Measurements on Fe (Fm-3m, γ, fully dense, for C, 1573 K) yield a diffusion coefficient of 4e-06 cm²/s.
Measurements on Fe (α, for C, 1000 K) yield a diffusion coefficient of 1.2e-06 cm²/s.
Measurements on Si (for Fe, 1173 K) yield a diffusion coefficient of 1.56e-06 cm²/s.
By experiment, one obtains for Cu1.93S (djurleite, chemical diffusion coefficient, for Cu, 293 K) a diffusion coefficient of 2e-08 cm²/s.
By experiment, one obtains for Li0.25Ni0.33Mn0.33Co0.33O2 (layered, approximate, for Li, 298 K) a diffusion coefficient of 5e-10 cm²/s.
By experiment, one obtains for U (α, for U, along [001], 913 K) a diffusion coefficient of 2e-13 cm²/s.
By experiment, one obtains for LiGa (self-diffusion, Li-poor side (below about 47.6 at.% Li), derived from chemical diffusion, for Li, 688 K) a diffusion coefficient of 1.1e-06 cm²/s.
Measurements on Li2SO4 (fcc high-temperature phase (I), for Zn, 1023 K) yield a diffusion coefficient of 2.2e-06 cm²/s.
By experiment, one obtains for Fe (for S, 1273 K) a diffusion coefficient of 6e-10 cm²/s.
Measurements on CuI (for Ag, 753 K) yield a diffusion coefficient of 2.38e-05 cm²/s.
By experiment, one obtains for La0.6Ca0.4Co0.8Fe0.2O3 (perovskite, tracer, oxygen-nonstoichiometric O3-x, for O, 1173 K) a diffusion coefficient of 3e-07 cm²/s.
Measurements on Pr (α, for Au, in the basal plane, 1013 K) yield a diffusion coefficient of 3.7e-06 cm²/s.
Measurements on La2NiO4 (K2NiF4 type, tracer D*, oxygen-excess (4+delta), for O, 973 K) yield a diffusion coefficient of 5.5e-08 cm²/s.
By experiment, one obtains for Si (for Tl, 1429 K) a diffusion coefficient of 2e-13 cm²/s.
By experiment, one obtains for GaAs (intrinsic diffusion, close to melting point, for As) a diffusion coefficient of 2e-12 cm²/s.
By experiment, one obtains for NaAlSi2O6(H2O) (analcite, for Na, 630 K) a diffusion coefficient of 1.31e-09 cm²/s.
By experiment, one obtains for GaAs (deep low-concentration branch, for Au, 1013 K) a diffusion coefficient of 6e-09 cm²/s.
Measurements on SiO2 (amorphous, for Na, 1273 K) yield a diffusion coefficient of 5.2e-05 cm²/s.
By experiment, one obtains for Co1.11Fe1.89O4 (spinel, self-diffusion, for Co, 1453 K) a diffusion coefficient of 1.6e-10 cm²/s.
By experiment, one obtains for Fe (α, zero Zn concentration, annealed in alternating magnetic field 2000 A/m, for Zn, 1038 K) a diffusion coefficient of 5.2e-12 cm²/s.
By experiment, one obtains for Si (typical rounded value, for P, 1373 K) a diffusion coefficient of 2e-13 cm²/s.
Measurements on LaNi5 (electrochemical, for H) yield a diffusion coefficient of 4.3e-08 cm²/s.
Measurements on Ti (P63/mmc, α, for C, 1055 K) yield a diffusion coefficient of 5e-09 cm²/s.
Measurements on Ag (2 at% solute in source alloy, for In, 1073 K) yield a diffusion coefficient of 1.9e-09 cm²/s.
By experiment, one obtains for YBa2Cu3O7 (chemical diffusion coefficient, oxygen-deficient YBa2Cu3O7-x, for O, 1073 K) a diffusion coefficient of 5e-08 cm²/s.
By experiment, one obtains for Si (effective, B-doped 8e19 cm-3, for Co, 973 K) a diffusion coefficient of 2.3e-06 cm²/s.
Measurements on Fe (bcc, for C, 773 K) yield a diffusion coefficient of 1e-08 cm²/s.
By experiment, one obtains for SiO2 (amorphous, Herasil fused quartz, for Na, 1073 K) a diffusion coefficient of 3.33e-06 cm²/s.
By experiment, one obtains for Si (some tabulated values extrapolated from lower temperatures, for Sn, 1473 K) a diffusion coefficient of 1e-13 cm²/s.
Measurements on La2CuO4 (K2NiF4 type, tracer D*, oxygen-excess (4+delta), for O, 973 K) yield a diffusion coefficient of 1.5e-08 cm²/s.
By experiment, one obtains for La0.6Sr0.4Co0.4Ni0.6O3 (perovskite, tracer, oxygen-nonstoichiometric O3-x, for O, 973 K) a diffusion coefficient of 1e-08 cm²/s.
Measurements on Na (self-diffusion, for Na, 298.2 K) yield a diffusion coefficient of 5.81e-09 cm²/s.